composition	density (experimental) [g/cm³]
MnAl2O4 (galaxite)	4
NiTi (austenite)	6.5
Nb2O5 (specific gravity, crystals from hydrosulphate fusion)	4.6
Th (293 K)	12
Rh (298 K)	12
Ti (alpha, commercially pure, 99.2 to 99.8% Ti)	4.5
Mg(HCO3)(OH)(H2O)2 (P21/c, nesquehonite, measured specific gravity)	1.9
ZnS (P63mc, 6H)	4.1
CdAl2Se4 (Fd-3m, spinel, calculated from X-ray cell; phase made at 4.5 GPa and 400 C)	5.1
ThSi (Pnma, B27, calculated from lattice constants)	9
VAl6	3.2
C (P63/mmc, lonsdaleite, calculated from cell)	3.5
InSb (zinc blende, solid at the melting point, 808 K)	5.7
Li(N2H5)SO4 (Pna21, orthorhombic)	2
HNO3 (P21/c, calculated from lattice constants)	1.9
Fe0.157Co0.245Ni0.595Mn0.003	8.7
Fe0.773Al0.227	6.7
Ag2BaSnS4 (orthorhombic)	5
SiO2 (β quartz, 873 K)	2.5
NaCa3(UO2)(CO3)3(SO4)F(H2O)10 (schroeckingerite)	2.5
Yb (fcc)	7
KFe3(SO4)2(OH)6 (jarosite)	3.1
P (amorphous, red, 298 K)	2.2
FeS2 (pyrite, approximate specific gravity of mineral)	5